Q: What Young's modulus has been measured for Pd (Fm-3m, fcc, static, 293 K)?
A: 115 GPa.

Task: give the experimental result for Fe (approximate value).
Answer: Young's modulus 190 GPa

Task: give the experimental result for BeO (ceramic, α, hexagonal, 99.5% pure, density 3.01 g/cm3).
Answer: Young's modulus 386 GPa

Task: give the experimental result for Zn.
Answer: Young's modulus 104.5 GPa

Q: What Young's modulus has been measured for Al2O3 (ceramic, corundum, 298 K)?
A: 380 GPa.

Q: What Young's modulus has been measured for InSb (along [100], 300 K)?
A: 41.4 GPa.

Task: give the experimental result for W (along [111], 298 K).
Answer: Young's modulus 390 GPa

Task: give the experimental result for Al (polycrystal, 293 K).
Answer: Young's modulus 69.6 GPa

Q: What Young's modulus has been measured for Ag (Fm-3m, fcc)?
A: 82 GPa.

Task: give the experimental result for MgO (recommended reference value E0, fully dense).
Answer: Young's modulus 300 GPa

Task: give the experimental result for Mg (maximum over crystal directions).
Answer: Young's modulus 51 GPa

Q: What Young's modulus has been measured for Al2O3 (polycrystal, α, FP fibre, typical value)?
A: 380 GPa.

Task: give the experimental result for Cu (bulk reference value, conventional grain size).
Answer: Young's modulus 131 GPa

Q: What Young's modulus has been measured for W (polycrystal, metal wire)?
A: 407 GPa.

Q: What Young's modulus has been measured for CaSO4(H2O)2 (gypsum, maximum over directions, along 21.9 deg to the principal axis)?
A: 87 GPa.

Q: What Young's modulus has been measured for Be (grade I-220-H, 298 K)?
A: 303 GPa.